For La3Rh4Pb13, the band gap is zero.

TiRh is a metallic conductor, and has no band gap.